Task: give the experimental result for CuBr (298 K).
Answer: standard entropy 96 J/(mol K)

Task: give the experimental result for B (β, 298 K).
Answer: standard entropy 6 J/(mol K)

Q: What standard entropy has been measured for In(OH)3?
A: 100 J/(mol K).

Q: What standard entropy has been measured for FeAl2O4 (hercynite, 298 K)?
A: 114 J/(mol K).

Q: What standard entropy has been measured for MgS (niningerite, 298.15 K)?
A: 50 J/(mol K).

Q: What standard entropy has been measured for PdO (tetragonal)?
A: 36 J/(mol K).

Task: give the experimental result for MnTiO3 (pyrophanite, 298 K).
Answer: standard entropy 106 J/(mol K)

Q: What standard entropy has been measured for Al2SiO5 (Pnnm, andalusite, 298.15 K)?
A: 92 J/(mol K).